{"formula": "Ac (standard sublimation enthalpy, 298 K)", "source": "experimental", "cohesive energy [kJ/mol]": 406}
{"formula": "Al (standard enthalpy of atomization)", "source": "experimental", "cohesive energy [kJ/mol]": 331}